Measurements on KNO3 yield a shear modulus of 7.17 GPa.

By experiment, one obtains for Zn (rolled) a shear modulus of 42 GPa.

By experiment, one obtains for Dy a shear modulus of 25.92 GPa.

Measurements on Rh (Fm-3m, fcc) yield a shear modulus of 147.1 GPa.